Values from experiment

## Sb2Te3 (R-3m, indirect, 293 K)
Measured results
band gap: 0.21 eV

## InAs0.35Sb0.65 (direct, 10 K)
Measured results
band gap: 0.14 eV

## C (Fd-3m, diamond, approximate value, 0 K)
Measured results
band gap: 5.3 eV

## C (Fd-3m, diamond, 300 K)
Measured results
band gap: 5.47 eV